- SiO2 (quartz, 283 K): thermal conductivity (lab-measured) 8.8 W/(m K)
- Sn (polycrystal, pure, cast, 291 K): thermal conductivity (lab-measured) 65.8 W/(m K)
- Fe (pure iron, 298 K): thermal conductivity (lab-measured) 80 W/(m K)
- Cu (398 K): thermal conductivity (lab-measured) 400 W/(m K)